compound, source, linear thermal expansion coefficient [10⁻⁶/K]
"HfW1.90V0.10O7.95 (cubic, 460 to 573 K)", experimental, -4.5
"Gd (hexagonal, in the basal plane, 298 K)", experimental, 8.1
"CaAl2Si2O8 (anorthite, mean linear, 373 to 473 K)", experimental, 4.5
"AlPO4 (α-berlinite, undoped, along a)", experimental, 16.3